Measured properties

## In0.82Mn0.18As (film, 1e+16 carriers per cm³, n-type, MBE-grown epitaxial film, Hall, 77 K)
Experimental results
electron mobility: 540 cm²/(V s)

## CdSnAs2 (I-42d, 5.5e+17 carriers per cm³, chalcopyrite, 298 K)
Experimental results
electron mobility: 12000 cm²/(V s)

## InAs (pure material, approximate guide value, 300 K)
Experimental results
electron mobility: 33000 cm²/(V s)

## Ga0.5In0.5P (2e+15 carriers per cm³, undoped, n-type, 300 K)
Experimental results
electron mobility: 3000 cm²/(V s)

## HgTe (1.7e+15 carriers per cm³, two-carrier analysis, holes also present, Hall, 1.6 K)
Experimental results
electron mobility: 168000 cm²/(V s)

## InAs (F-43m, zincblende, low doping, about 1e15 cm-3, 298 K)
Experimental results
electron mobility: 33000 cm²/(V s)

## Si (n-type, doped to the 10^17 level)
Experimental results
electron mobility: 700 cm²/(V s)

## GaAs (F-43m, zincblende, high-purity, 300 K)
Experimental results
electron mobility: 8500 cm²/(V s)

## Pb0.78Sn0.22Te (2.3e+19 carriers per cm³, n-type, Bi-doped, 1 mole % in mixture, Hall, 77 K)
Experimental results
electron mobility: 2300 cm²/(V s)

## In0.95Eu0.05Sb (film, 5e+16 carriers per cm³, n-type, MBE grown at 280 C, unannealed, Hall, 300 K)
Experimental results
electron mobility: 220 cm²/(V s)

## GaN (film, 1e+16 carriers per cm³, cubic, undoped, MOCVD-grown with NH3)
Experimental results
electron mobility: 70 cm²/(V s)

## GaP (F-43m, zincblende, 300 K)
Experimental results
electron mobility: 150 cm²/(V s)

## Zn0.15Cd0.85S (P63mc, wurtzite, Hall, 298 K)
Experimental results
electron mobility: 235 cm²/(V s)

## Pb0.97Cd0.03Se (6e+19 carriers per cm³, face-centred cubic, n-type, 1% Sb-doped, Hall, 298 K)
Experimental results
electron mobility: 125 cm²/(V s)

## HgS (trigonal, Hall, 300 K)
Experimental results
electron mobility: 45 cm²/(V s)

## GaSb (ZnS type)
Experimental results
electron mobility: 4000 cm²/(V s)

## GaP0.4As0.6 (film, epitaxial on (100) GaAs, undoped, n = 5e15-1e16 cm-3, 300 K)
Experimental results
electron mobility: 1300 cm²/(V s)

## GaAs (film, 6.1e+15 carriers per cm³, n-type epitaxial layer, 3 kG, Hall, 300 K)
Experimental results
electron mobility: 5500 cm²/(V s)

## CdS
Experimental results
electron mobility: 140 cm²/(V s)

## Al0.75Ga0.25As0.06Sb0.94 (film, 7e+16 carriers per cm³, n-type, Te-doped, MBE, Hall, 300 K)
Experimental results
electron mobility: 30 cm²/(V s)

## InN (F-43m, film, 1e+20 carriers per cm³, zincblende, n-type, plasma-assisted MBE on GaAs)
Experimental results
electron mobility: 220 cm²/(V s)

## Eu0.99Gd0.01Se (3.1e+18 carriers per cm³, Hall, 298 K)
Experimental results
electron mobility: 15 cm²/(V s)

## C (monolayer, graphene, in the basal plane)
Experimental results
electron mobility: 20000 cm²/(V s)

## GaP0.75As0.25 (2.1e+18 carriers per cm³, Te doped, 125 K)
Experimental results
electron mobility: 140 cm²/(V s)